Reported measurements

| composition | Debye temperature [K], measured |
|---|---|
| Pt (calculated from compressibility, Poisson's ratio and density, elastic) | 226 |
| Er (elastic, 0 K) | 193 |
| Ge | 370 |
| Cu (polycrystal, from polycrystalline elastic constants, isotropic averaging, elastic) | 329 |
| N (solid) | 79 |
| MnFeP0.5As0.4Si0.1 (from second-order Doppler shift, Debye model fit) | 350 |
| Mn (cubic) | 363 |
| Y (low-temperature limit) | 256 |